Another example is Na2ZnSn2S6, with an energy gap of around 2.71 eV. How wide is the energy gap in Li2SnS3? It's around 2.38 eV. The conduction band of Li4SnS4 lies 3.54 eV above its valence band. CdGa2S4 is a wide-gap material whose energy gap is 3.44 eV.